Hg5In2Te8 is a semiconductor. Its forbidden gap is approximately 0.7 eV.

Cr2Ge2Te6 possesses a forbidden gap of 0.6 eV.

Mo6Te8 is a metal (E_g = 0 eV).

The valence and conduction bands of Al2Te3 are separated by 2.5 eV.